Laboratory data

composition, source, Young's modulus [GPa]
"Cu (isotropic aggregate, 293 K)", experimental, 130